composition & method & Debye temperature [K] \\
\hline
Ag (bulk value, listed beside LEED surface values) & experiment & 225 \\
NbC0.48 (ε-Fe2N type, calorimetric) & experiment & 464 \\
Zr70Pd30 (amorphous, calorimetric) & experiment & 180 \\
EuTe (Fm-3m, NaCl type, from X-ray Debye-Waller factors, diffraction) & experiment & 134 \\
Nb0.65Zr0.35 (polycrystal, arc-melted, annealed at 1000 C, calorimetric) & experiment & 225 \\
Ti0.8619Cr0.1381 (β, derived from measured elastic constants by VRH averaging, elastic, 298 K) & experiment & 345 \\
BaF2 (Fm-3m, fluorite, from room-temperature elastic constants, Hill average, elastic, 298 K) & experiment & 281 \\
HgSe (F-43m, sphalerite, 0 K) & experiment & 153 \\